Laboratory data

Fe3C (293 to 1403 K) by measurement -> linear thermal expansion coefficient 18 10⁻⁶/K
SiO2 (polycrystal, quartz, 293 K) by measurement -> linear thermal expansion coefficient 10 10⁻⁶/K
Ti (774 K) by measurement -> linear thermal expansion coefficient 9.3 10⁻⁶/K
Al2O3 (ceramic, 99% alumina) by measurement -> linear thermal expansion coefficient 7.2 10⁻⁶/K
MgSiO3 (mean, 298 to 1273 K) by measurement -> linear thermal expansion coefficient 11 10⁻⁶/K
Cr2(MoO4)3 (Pbcn, orthorhombic Sc2(WO4)3 type, average linear, 723 to 1073 K) by measurement -> linear thermal expansion coefficient 0.71 10⁻⁶/K
Al4.78Si1.22O9.61 (mullite, undoped fused-mullite, x = 0.39, along b, 573 to 1173 K) by measurement -> linear thermal expansion coefficient 5.6 10⁻⁶/K
Si3N4 (hexagonal, whisker) by measurement -> linear thermal expansion coefficient 3 10⁻⁶/K
MgO (Fm-3m, NaCl type) by measurement -> linear thermal expansion coefficient 14 10⁻⁶/K
Al2O3 (ceramic, engineering ceramic) by measurement -> linear thermal expansion coefficient 7.9 10⁻⁶/K
W (273 to 1023 K) by measurement -> linear thermal expansion coefficient 4.6 10⁻⁶/K
AgI (F-43m, sphalerite, 273 K) by measurement -> linear thermal expansion coefficient -4 10⁻⁶/K
Sn (rolled) by measurement -> linear thermal expansion coefficient 21 10⁻⁶/K
La0.4Y0.1Sr0.5MnO3 by measurement -> linear thermal expansion coefficient 10 10⁻⁶/K
LiH (673 K) by measurement -> linear thermal expansion coefficient 50 10⁻⁶/K
La0.9Sr0.1Ga0.8Mg0.2O2.85 by measurement -> linear thermal expansion coefficient 11 10⁻⁶/K